Experimental results

As measured, V2O5 (film, orthorhombic, direct allowed transition, spray-pyrolysed film, Tauc plot) is found to have an optical gap of 2.5 eV.
MoO3 (film, CVD at 200 C, annealed at 400 C, Tauc plot) was studied experimentally, and its optical gap equals 3.5 eV.
GaN0.02As0.07P0.91 (film, epitaxial layer on GaP, optical absorption) was studied experimentally, and its optical gap equals 2.0 eV.
As measured, In0.82Ga0.18As0.41P0.59 (film, direct, n-type, not intentionally doped, epitaxial on InP, optical absorption edge fit, 300 K) is found to have an optical gap of 1.1 eV.
As measured, SiC (R3m, 33R, indirect exciton gap, i.e. gap minus exciton binding energy, 4.2 K) is found to have an optical gap of 3.0 eV.
As measured, Ce2O3 (metastable compound) is found to have an optical gap of 2.4 eV.
LaAlO3 (amorphous) was studied experimentally, and its optical gap equals 5.6 eV.
NiO (film, 4 nm thick, DC sputtered at 7.4% O2, unannealed, UV-Vis-NIR spectrophotometry, 298 K) was studied experimentally, and its optical gap equals 4.2 eV.